Values from experiment

formula & method & activation energy of diffusion [kJ/mol] \\
\hline
Pt (dilute, for Cu) & experiment & 233 \\